composition & method & Curie temperature [K] \\
\hline
RbMg0.5Co0.5F3 (approximate) & experiment & 36 \\
Fe0.898Au0.102 & experiment & 1041 \\